Laboratory data

composition & method & saturation moment per atom [μB] \\
\hline
Dy (observed saturation moment) & experiment & 10.2 \\
Y2Co12.4Si1.6B (4.2 K) & experiment & 0.729 \\